formula & method & melting point [°C] \\
\hline
Ag2GeS3 (congruent) & experiment & 638 \\
Cu3P & experiment & 1020 \\
VC0.85 (maximum of the system) & experiment & 2700 \\
LaTl & experiment & 1180 \\
Fe2Nb (P63/mmc, MgZn2 type Laves, congruent) & experiment & 1630 \\
MgBr2 & experiment & 695 \\
FeSb2S4 (berthierite, incongruent, to pyrrhotite and melt) & experiment & 563 \\
FeCl2 (mean of a reported range) & experiment & 672 \\